Reported measurements

formula, source, thermal conductivity [W/(m K)]
LaS (cubic), measured, 22.7
"Co0.98Ni0.02SbS (polycrystal, lattice part, nanostructured, 298 K)", measured, 6.3
"Al2O3 (ceramic, 99% purity, average of commercial products, 298 K)", measured, 25
"Al2SiO4F2 (topaz, 295 K)", measured, 11.25
Zr2Al, measured, 10.5
"Ca3Al2Si3O12 (grossular, natural, 298 K)", measured, 5.61
"H2O (ice, bulk ice, not single crystal, 233 K)", measured, 2.66
"Cu0.706Zn0.294 (brass with 30% Zn, taken as weight percent, 73 K)", measured, 69.2
"Sb (rhombohedral, 293 K)", measured, 22
CrB2 (hexagonal), measured, 32
B (1000 K), measured, 6.23
Co (163 K), measured, 142
"MoSi2 (ceramic, 0-10% porosity, 1273 K)", measured, 13
"TiB2 (ceramic, hot-pressed at 1700 °C, no additive, 298 K)", measured, 68.2
"Ti4AlN2.9 (lattice part, 298 K)", measured, 9.2
Mg (273 to 373 K), measured, 170